Values from experiment

| compound | reflectance [%], measured |
|---|---|
| Si (at 1250 nm) | 33 |
| CuS (at 546 nm, covellite, in the basal plane) | 7.2 |
| Cu6SnWS8 (at 540 nm, kiddcreekite) | 22.5 |
| Zn (at 441 nm) | 73 |
| Al (at 1550 nm, 298 K) | 97.78 |
| Pb4FeSb6S14 (at 579 nm, jamesonite, in the basal plane) | 34.7 |
| Cu3(CO3)2(OH)2 (at 370 nm, azurite, mean over grain orientations, in air, unpolarised) | 9.9 |
| NiO (at 21300 nm, reststrahlen peak maximum, 298 K) | 91 |
| Cu (film, at 600 nm, electrolytically deposited) | 83.5 |
| PbS (at 589 nm, galena) | 41.9 |
| Pb14As6S23 (at 624 nm, jordanite, natural mineral, greatest principal value) | 38.3 |
| C (P63/mmc, (001) face, at 6200 nm, graphite, approximate value, zero magnetic field, photon energy about 0.2 eV, 4.2 K) | 70 |
| SnO2 (P42/mnm, at 420 nm, cassiterite, maximum) | 13 |
| Cu3AsS4 (at 600 nm, enargite, maximum) | 27 |
| Rh (film, at 400 nm, vacuum-sublimed surface) | 76 |
| Hg6Si2O7 (at 580 nm, edgarbaileyite) | 14.2 |
| Zn (at 265.3 nm, acid-etched surface, near-normal incidence (5 deg), 298 K) | 64.5 |
| W (at 4000 nm, polished mirror, 298 K) | 93 |
| Cu9Ag5HgS8 (at 580 nm, balkanite, R2, polished section) | 26.5 |
| PtS (at 400 nm, cooperite, natural, 1.5 wt% Pd, 0.8 wt% Ni, in the basal plane) | 40.9 |
| GaAs (at 500 nm, typical value, 298 K) | 39 |
| Au (at 700 nm, polished, near-normal incidence) | 93 |
| Cu7Hg6 (I-43m, at 540 nm, kolymite) | 72.1 |
| TlCu5SbS2 (at 580 nm, rohaite, R2, maximum for polarised light) | 35 |